Ca5(PO4)2(SiO4) is an insulator whose band gap is 5.16 eV. How wide is the band gap in GaP0.8As0.2? It's approximately 2.2 eV.